Measured properties

composition	bond length (lab-measured) [Å]
LaCo(BO2)5 (mean in planar BO3 triangles, for B-O)	1.38
Na4Np12F46O3 (P63/mmc, for Np-O)	2.301
MnCl2(H2O)4 (P21/c, monoclinic, for Mn-O)	2.206
Sr (β, hcp, for Sr-Sr, 521 K)	4.32
SnO2 (for Sn-O)	2.05
YBa2(Cu0.83Co0.17)3O7 (powder, tetragonal, short Co-O shell around Co dopant; oxygen content 7-delta, for Co-O)	1.84
Cu2Ca2Si3O10(H2O)2 (kinoite, Cu(1) site, to H2O, square-planar bond, for Cu-O)	1.94
NbI4 (short distance within Nb pairs, chain form, for Nb-Nb)	3.31
GeTe (distorted NaCl, three nearest neighbours; three more at 3.16 A, for Ge-Te)	2.86
Ca3(SiO3OH)2(H2O)2 (afwillite, average over silicate tetrahedra, for Si-O)	1.635
CrO2 (rutile type, four of the six M-X bonds, for Cr-O)	1.911
Ba3Al3P5 (R-3c, Al1-P2 bond, for Al-P)	2.346